Reported measurements

| composition | isomer shift [mm/s], measured |
|---|---|
| FeB (polycrystal, relative to alpha-Fe at 300 K, for Fe, 298 K) | 0.27 |
| FeCl2(H2O)4 (relative to Fe metal, for Fe, 298 K) | 1.2 |
| AlFeF5(H2O)2 (Fe2+ site, relative to metallic iron at RT, for Fe, 297 K) | 1.3 |
| CaTi0.9Fe0.1SiO5 (titanite, against Fe metal; octahedral Fe3+, 55% of area, for Fe, 298 K) | 0.35 |
| Sn (dilute 197Au impurity in the host lattice, against metallic gold, for Au) | 4.3 |
| (NH4)2OsBr6 (36.2 keV line of 189Os, relative to 189Ir metal source, for Os) | 0.83 |
| Eu0.7MoO4 (scheelite type, Eu(II) site, relative to EuF3, for Eu) | -12 |
| K2Pt(CN)4Br2 (relative to 195Au in Pt metal source at 4.2 K, for Pt, 4.2 K) | -1.4 |
| FeO (relative to Fe metal, for Fe) | 1.2 |
| Fe6(OH)12CO3(H2O)3 (carbonate green rust, Fe(II) doublet D1, relative to alpha-Fe at room temperature, for Fe, 298 K) | 1.1 |
| NiO (61Ni, relative to 15% Cr/Ni alloy, for Ni, 80 K) | 0.05 |
| FeS (powder, troilite, relative to alpha-Fe at 295 K; in Mbale L5 chondrite, for Fe, 295 K) | 0.77 |
| I2 (129I, relative to ZnTe, for I, 80 K) | 0.83 |
| FeOOH (lepidocrocite (γ), relative to iron metal, for Fe, 297 K) | 0.37 |
| SbF3 (relative to InSb, for Sb) | -6 |
| Sr3Fe2O6.9 (relative to iron metal, for Fe, 298 K) | 0 |
| Fe (α (bcc), against 57Co:Rh source at 4.2 K, residual α-Fe in hydrogen-loaded sample, for Fe, 4.2 K) | -0.12 |
| Fe2O3 (R-3c, hematite, relative to alpha-Fe at 293 K; natural hematite in quarry trachyte, for Fe, 293 K) | 0.36 |
| (NO2)2SnF6 (relative to β-Sn, for Sn) | -2.9 |
| La0.5Ca0.5FeO3 (perovskite, relative to Fe foil, high-spin Fe3+ site, for Fe, 4.2 K) | 0.46 |
| Cs2WS4 (against W metal at 10 K, 100.1 keV transition, for W, 10 K) | -0.03 |
| H2Ir(Sn(OH)3)5 (against BaSnO3 source, for Sn, 95 K) | 1.4 |
| Nd2Fe17N2.6 (9d site, relative to room-temperature alpha-iron, for Fe, 85 K) | -0.002 |
| Y2Fe14B (4e site, vs 57Co in Pd source, for Fe, 298 K) | -0.26 |